Experimental results

formula & method & vacancy formation energy [eV] \\
\hline
Si & experiment & 3.6 \\
Ag (fcc) & experiment & 1.09 \\
Cu0.7Zn0.3 (α) & experiment & 1.03 \\
Cd (P63/mmc, hcp) & experiment & 0.47 \\